In the laboratory, Dy1.2Fe4Si9.8 (X-ray density, 298 K) shows a density of 5.562 g/cm³.
According to lab measurements, AlO(OH) (Pnma, diaspore, printed as specific gravity) has a density of 3.44 g/cm³.
According to lab measurements, AlN (P63mc, wurtzite, theoretical (X-ray) density) has a density of 3.26 g/cm³.
According to lab measurements, CaSiO3 (wollastonite, triclinic, specific gravity of mineral) has a density of 2.9 g/cm³.